Consider In₄Te₃, which has a band gap of 0.48 eV.

InOOH's band gap is 3.7 eV.